Measured properties

[experimental] SiO2 (quartz, typical value, 293 K): thermal conductivity = 8.37 W/(m K)